Reported measurements

| composition | bond length [Å], measured |
|---|---|
| Na3As (AsNa3 type (hP8), for Na-As) | 2.94 |
| Fe2SiO4 (Fd-3m, spinel, for Fe-O, 464 K) | 2.142 |
| Li3BN2 (P21/c, for B-N) | 1.336 |
| AuXe2(Sb2F11)2 (cis isomer, F-bridged to Sb, for Au-F) | 2.18 |